Experimental results

Experiments find that La1.85Ba0.15CuO4 has a superconducting temperature of 36 K.
Experiments find that Os (hcp) has a superconducting temperature of 0.655 K.
Experiment gives Pb2Sr2La0.5Ca0.5Cu3O8 a superconducting temperature of 70 K.
Experiments find that SrPt3P has a superconducting temperature of 8.5 K.
Experiment gives U6Co a superconducting temperature of 2.53 K.
Experiments find that Cr3Ir (Pm-3n, A15, highest reported, composition may deviate from 3:1) has a superconducting temperature of 0.75 K.
Experiments find that Y2C3 (low-Tc phase) has a superconducting temperature of 10 K.
Experiment gives UBe13 (Fm-3c, NaZn13 type, early 1975 measurement) a superconducting temperature of 0.97 K.
Experiments find that (La0.4Sm0.5Sr0.1)2CuO4 (ceramic, T*, oxygen content 4-y, y unspecified; annealed in 80 atm oxygen; 8-10% T'-phase impurity) has a superconducting temperature of 17.1 K.
Experiment gives V3Ga a superconducting temperature of 16 K.
Experiment gives Nb3Ga (Pm-3n, A15, stoichiometric) a superconducting temperature of 21 K.
Experiments find that Zn (zero-disorder value) has a superconducting temperature of 0.85 K.